Values from experiment

formula & method & bulk modulus [GPa] \\
\hline
YS & experiment & 97 \\
Tm (P63/mmc, hcp, 300 K) & experiment & 44 \\
U (approximate value) & experiment & 110 \\
Hf (polycrystal average from elastic constants) & experiment & 108 \\